compound & method & melting point [°C] \\
\hline
Cu2MnSnSe4 (tetragonal, congruent) & experiment & 694 \\
Hg2F2 (I4/mmm) & experiment & 570 \\
UO2 (Fm-3m, fluorite) & experiment & 2870 \\
Pt (99.9% pure, listed as solidus) & experiment & 1770 \\
VCl4 & experiment & -25.5 \\
NiCl2 (hexagonal, sublimes at 985 C) & experiment & 1031 \\
Li2TeCl6(H2O)6 & experiment & 81.4 \\
SbBr3 & experiment & 94 \\
Pd2Al (approximate) & experiment & 1430 \\
CrSi2 (congruent) & experiment & 1475 \\
MgO (whisker) & experiment & 2850 \\
VSi2 (hexagonal) & experiment & 1680 \\
ThB4 (P4/mbm, UB4 type, approximate) & experiment & 2500 \\
Cl2O (solid) & experiment & -116 \\
MgCl2 (R-3m) & experiment & 712 \\
Pb5Ge3O11 (approximate) & experiment & 740 \\